Experimental results

When Ca3SnCoGe3O12 (garnet) is measured, the unit cell is a = 12.46 Å.

Researchers measured Na2ZnSn2S6 (orthorhombic) and found that its unit cell is a = 12.951 Å.

When InGaMnO4 (R-3m, (1,1)-type) is measured, the unit cell is a = 3.338 Å.

When NiTe2 (P-3m1, CdI2 type) is measured, the unit cell is a = 3.855 Å.

When Ca0.86Sr0.14CuO2 (P4/mmm, defect perovskite, tetragonal) is measured, the unit cell is a = 3.861 Å, c = 3.2 Å.

When CaBe2P2O8 (hurlbutite) is measured, the unit cell is a = 8.29 Å, b = 8.8 Å, c = 7.81 Å.

When NaNO2 (ferroelectric, body-centred orthorhombic, 298 K) is measured, the unit cell is a = 3.56 Å, b = 5.56 Å, c = 5.38 Å.

When Ga (orthorhombic, 293 K) is measured, the unit cell is a = 4.52 Å, b = 4.526 Å, c = 7.66 Å.

Researchers measured Mn7O13(H2O)5 (δ-MnO2, hexagonal) and found that its unit cell is a = 2.84 Å, c = 7.27 Å.

Researchers measured CdS (hexagonal, 300 K) and found that its unit cell is a = 4.136 Å, c = 6.714 Å.

When MnFe2O4 is measured, the unit cell is a = 8.51 Å.

Researchers measured Cr2O3 (R-3c, corundum (Al2O3 type)) and found that its unit cell is a = 4.95 Å, c = 13.66 Å.

When Pr (hexagonal) is measured, the unit cell is a = 3.67 Å, c = 11.828 Å.

When TaSe2 (4H, 298 K) is measured, the unit cell is a = 3.436 Å, c = 25.399 Å.

Researchers measured CuCl (β, hexagonal, high-temperature phase, above 407 C) and found that its unit cell is a = 3.91 Å, c = 6.42 Å.

Researchers measured Pb6Bi2S9 (heyrovskyite) and found that its unit cell is c = 4.132 Å.

When Tb2Co2Ga (Mo2NiB2 type) is measured, the unit cell is a = 5.41 Å, b = 8.402 Å, c = 4.091 Å.

When LiNi0.8Co0.1Mn0.1O2 (R-3m, powder, α-NaFeO2 type, 105% Li added in synthesis) is measured, the unit cell is a = 2.871 Å, c = 14.199 Å.

Researchers measured LaOCl (P4/nmm, PbFCl type) and found that its unit cell is a = 4.113 Å, c = 6.871 Å.

Researchers measured NiMn2O4 (Fd-3m, cubic spinel, 298 K) and found that its unit cell is a = 8.37 Å.

When Mn7C3 (P63mc, Cr7C3 type, hexagonal) is measured, the unit cell is a = 13.9 Å, c = 4.54 Å.

Researchers measured Fe (cubic, 295 K) and found that its unit cell is a = 2.866 Å.

When Cl (A11, 113 K) is measured, the unit cell is a = 6.24 Å, b = 4.48 Å, c = 8.26 Å.

Researchers measured I2 and found that its unit cell is a = 4.78 Å, c = 9.77 Å.